CuGaS2 is a semiconductor with a band gap of about 2.43 eV.

How wide is the band gap in La2O2SO4? It's 5.3 eV.